compound	unit cell (experimental)
ZnNiMnO4 (Fd-3m, cubic spinel, 298 K)	a = 8.31 Å
BiAl3(PO4)2(OH)6 (waylandite)	a = 6.983 Å
Mg12Ce (I4/mmm, tetragonal)	a = 10.3 Å, c = 6 Å
Tl2Ba2CuO6 (polycrystal, 2201, highest oxygen content, furnace cooled in sealed silica tube)	a = 5.46 Å, b = 5.51 Å, c = 23.241 Å
Zn5In2S8 (hexagonal)	c = 24.8 Å
KNaCuSi4O10 (litidionite)	a = 9.8 Å, b = 8.01 Å, c = 6.97 Å
BiSe (hP12)	c = 22.9 Å
KAlSi3O8 (sanidine)	a = 8.56 Å, b = 13.03 Å, c = 7.18 Å
Ti0.825Ru0.175 (Im-3m, β (bcc))	a = 3.196 Å
YBa2Cu3O6.91 (film, c-oriented on MgO, oxygen content inferred from c)	c = 11.7 Å
YbCl2 (orthorhombic)	b = 6.693 Å, c = 6.924 Å
TmNi2Al3 (HoNi2.6Ga2.4 type)	a = 9 Å, c = 4.037 Å
Nb2AlC (P63/mmc, powder, 211 MAX)	c = 13.88 Å
Fe4N (powder, γ, in multiphase product, ammonia at 400 C)	a = 3.797 Å
Na2Pt(CN)4Br2(H2O)2	a = 11.949 Å, b = 15.124 Å, c = 6.487 Å
SrBa8(BN2)6 (cubic)	a = 7.913 Å